[experimental] NiSi (773 K): microindentation hardness = 300 kgf/mm²
[experimental] Th2Al (tetragonal): microindentation hardness = 454 kgf/mm²
[experimental] NbC: microindentation hardness = 2400 kgf/mm²
[experimental] Sn (I41/amd, polycrystal, β (white tin), annealed Straits tin (commercial purity)): microindentation hardness = 7.2 kgf/mm²
[experimental] Ga2S3 (P63mc, β, wurtzite, high-temperature, 20 g load): microindentation hardness = 500 kgf/mm²
[experimental] V61Ti14Si25 (Pm-3n, Cr3Si type, solid solution saturated at 800 C): microindentation hardness = 1480 kgf/mm²
[experimental] Ba3Ce2(CO3)5F2 (cebaite-(Ce), monoclinic, natural mineral): microindentation hardness = 340 kgf/mm²
[experimental] FeGe (hexagonal): microindentation hardness = 870 kgf/mm²
[experimental] VB2 (P6/mmm, AlB2 type): microindentation hardness = 2800 kgf/mm²
[experimental] CeS: microindentation hardness = 683 kgf/mm²
[experimental] W2C (50-100 g load): microindentation hardness = 3000 kgf/mm²
[experimental] NbN (load 100 g): microindentation hardness = 1461 kgf/mm²
[experimental] InSb0.95Te0.05 (F-43m, polycrystal, zincblende): microindentation hardness = 228 kgf/mm²
[experimental] FeB: microindentation hardness = 1900 kgf/mm²
[experimental] Co2B (50 g load): microindentation hardness = 1150 kgf/mm²
[experimental] TiB2 (film, 1373 K): microindentation hardness = 600 kgf/mm²
[experimental] VSi2 (P6222, C40, 100 g load): microindentation hardness = 960 kgf/mm²
[experimental] MgO (rocksalt, 300 K): microindentation hardness = 845 kgf/mm²
[experimental] ZrO2 (film, 293 K): microindentation hardness = 1000 kgf/mm²
[experimental] WB (load 50 g): microindentation hardness = 3700 kgf/mm²
[experimental] Bi12TiO20 (sillenite, polished section): microindentation hardness = 380 kgf/mm²
[experimental] TiN0.97 (load 100 g): microindentation hardness = 2050 kgf/mm²
[experimental] Al2O3 (film, deposited at 1400 °C, 298 K): microindentation hardness = 1000 kgf/mm²
[experimental] Al3Ni (D0_20, measured on the phase within Al-Al3Ni eutectic, along [010]): microindentation hardness = 510 kgf/mm²